## ZnTe (n-type, strongly illuminated)
Experimental results
electron mobility: 340 cm²/(V s)

## TiO2
Experimental results
electron mobility: 1 cm²/(V s)

## GaP (F-43m, zincblende, 300 K)
Experimental results
electron mobility: 130 cm²/(V s)

## GaP (F-43m, zincblende, 300 K)
Experimental results
electron mobility: 200 cm²/(V s)

## TiO2 (P42/mnm, rutile)
Experimental results
electron mobility: 1 cm²/(V s)

## GaN (film, 4 um MBE epilayer on sapphire, 95 nm buffer annealed 15 min, Hall)
Experimental results
electron mobility: 254 cm²/(V s)

## ZnSe (300 K)
Experimental results
electron mobility: 500 cm²/(V s)

## ZnO (film, 7.5e+15 carriers per cm³, nominally undoped, four-step PLD on c-sapphire, in the basal plane, Hall, 300 K)
Experimental results
electron mobility: 101 cm²/(V s)